Experimental results

Researchers measured Fe (Im-3m, bcc, 298 K) and found that its standard entropy is 27.15 J/(mol K).

When Mn (298 K) is measured, the standard entropy is 32 J/(mol K).

Researchers measured KAlSi1.81O5.62(H2O)1.69 (merlinoite, 298.15 K) and found that its standard entropy is 304.3 J/(mol K).

Researchers measured KIO4 and found that its standard entropy is 176 J/(mol K).

Researchers measured BaS (cubic) and found that its standard entropy is 78 J/(mol K).

Researchers measured Ga (298 K) and found that its standard entropy is 41.09 J/(mol K).

When NaH (298 K) is measured, the standard entropy is 40.02 J/(mol K).

When GdB6 (298 K) is measured, the standard entropy is 126.37 J/(mol K).

When CuFeS2 (tetragonal, 298 K) is measured, the standard entropy is 125 J/(mol K).

When SiO2 (298 K) is measured, the standard entropy is 41.1 J/(mol K).

Researchers measured KI (298.15 K) and found that its standard entropy is 106.32 J/(mol K).

Researchers measured KI (298 K) and found that its standard entropy is 104.3 J/(mol K).

Researchers measured HgCl (298 K) and found that its standard entropy is 98.3 J/(mol K).

When VI3 (298 K) is measured, the standard entropy is 211.5 J/(mol K).

Researchers measured Ca2P2O7 (α, 298 K) and found that its standard entropy is 189.2 J/(mol K).

Researchers measured CaAl2Si2O8(H2O)2 (298 K) and found that its standard entropy is 237.7 J/(mol K).

Researchers measured TiO2 (rutile, 298 K) and found that its standard entropy is 50.46 J/(mol K).

Researchers measured Na2SO4(H2O)10 (mirabilite, 298.15 K) and found that its standard entropy is 590 J/(mol K).

Researchers measured CoCl2 (298 K) and found that its standard entropy is 106.5 J/(mol K).

When HgI2 (red) is measured, the standard entropy is 179.9 J/(mol K).

Researchers measured NiS (298.15 K) and found that its standard entropy is 52.9 J/(mol K).

When TiB2 (298.15 K) is measured, the standard entropy is 28.48 J/(mol K).

When H3BO3 (298.15 K) is measured, the standard entropy is 88.83 J/(mol K).

When MoS2 (298 K) is measured, the standard entropy is 62.57 J/(mol K).